Laboratory data

composition	refractive index (measured)
KAlSi3O8 (adularia, red light, greatest principal value)	1.5
TiO2 (at 589.3 nm, along c)	2.9
ThCa2Si8O20 (at 589 nm, ekanite, along c)	1.6
Ba0.8Na0.4Nb2O6 (at 633 nm, least principal value)	2.2